## MnAl (Pm-3m, CsCl type)
Lab-measured results
unit cell: a = 2.98 Å